Values from experiment

In the laboratory, Fe (573 K) shows a resistivity of 31.5 μΩ cm.
In the laboratory, K (cubic, purest metal, from measured resistivity-temperature coefficient product, 273 K) shows a resistivity of 6.3 μΩ cm.
According to lab measurements, Cd (ideal, residual resistivity subtracted, 273 K) has a resistivity of 6.73 μΩ cm.
According to lab measurements, Cu0.4801Ni0.5199 (273 K) has a resistivity of 50.19 μΩ cm.
In the laboratory, TiSi2 (bulk) shows a resistivity of 13 μΩ cm.
In the laboratory, Bi2.2Sr2Ca0.8Cu2O8 (in the basal plane, 250 K) shows a resistivity of 110 μΩ cm.
In the laboratory, Pt0.862Pd0.138 (solid solution) shows a resistivity of 18.1 μΩ cm.
In the laboratory, La3Se4 (cubic, 300 K) shows a resistivity of 360 μΩ cm.